- Br2 (Cmce, orthorhombic, intramolecular distance in the crystal, for Br-Br): bond length (experimental) 2.3 Å
- Mg2P2O7 (P21/c, α, mean over five-coordinated metal site, for Mg-O, 298 K): bond length (experimental) 2 Å
- CaBe2P2O8 (P21/c, hurlbutite, Ca-O8, for Ca-O): bond length (experimental) 2.5 Å
- Mg3Ce2(NO3)12(H2O)24 (12 nitrate oxygens around Ce, for Ce-O): bond length (experimental) 2.6 Å
- LiNH2 (I-4, tetragonal, shorter of two inequivalent N-H bonds, for N-H): bond length (experimental) 0.94 Å
- FeVO4 (Cmcm, CrVO4-type (FeVO4-II), for V-O): bond length (experimental) 1.7 Å
- InAs (F-43m, zincblende, for In-As): bond length (experimental) 2.6 Å
- GeAs2 (Pbam, orthorhombic GeAs2 type, within the zigzag As chains, for As-As): bond length (experimental) 2.5 Å
- KMg3(Si3Al)O10F2 (1M mica, mean of inner K-O bonds, for K-O): bond length (experimental) 3 Å
- YFe2 (amorphous, centre of broad first peak, for Fe-Fe): bond length (experimental) 2.5 Å
- MoSb2S (shortest Sb-Sb, along ladder tread, for Sb-Sb): bond length (experimental) 2.8 Å
- Zr (P63/mmc, α (hcp), six nearest neighbours; six more slightly farther, for Zr-Zr, 298 K): bond length (experimental) 3.2 Å